| compound | hyperfine field [T], lab-measured |
|---|---|
| Ca0.5La0.5FeO2.701 (powder, perovskite, tetrahedral Fe3+, S=5/2, 14% component, for Fe) | 44 |
| Fe3O4 (magnetite, below Verwey transition, B-site Fe2+ (II), no applied field, for Fe, 4.2 K) | 36 |